NbN0.8O0.2 (Fm-3m, δ, B1 (NaCl)) by measurement -> unit cell a = 4.32 Å